Reported measurements

compound, source, unit cell
"As2O3 (Fd-3m, arsenolite)", experimental, a = 11.075 Å
"NbSe2 (P63/mmc, 2Ha-NbS2 type, 293 K)", experimental, "a = 3.442 Å, c = 12.54 Å"
Ni3(AsO4)2 (xanthiosite), experimental, "a = 10.174 Å, b = 9.548 Å, c = 5.766 Å"
Na0.3MoP2O7 (triclinic), experimental, "a = 4.881 Å, b = 7.011 Å, c = 8.256 Å"